Task: give the experimental result for Fe.
Answer: Grüneisen parameter 1.6

Q: What Grüneisen parameter has been measured for CdS (298 K)?
A: 0.49.

Q: What Grüneisen parameter has been measured for SiO2 (α-quartz, from measured expansion, bulk modulus and heat capacity, 293 K)?
A: 0.667.

Task: give the experimental result for Rh (Fm-3m, fcc, 293 K).
Answer: Grüneisen parameter 2.3

Q: What Grüneisen parameter has been measured for Mg2SiO4 (Pnma, forsterite, 500 K)?
A: 1.06.

Task: give the experimental result for Na (bcc).
Answer: Grüneisen parameter 1.2

Task: give the experimental result for Ge (at normal volume (V/V0 = 1)).
Answer: Grüneisen parameter 0.72

Task: give the experimental result for Al71.7Pd19.4Mn8.9 (icosahedral quasicrystal, approximate value).
Answer: Grüneisen parameter 1.6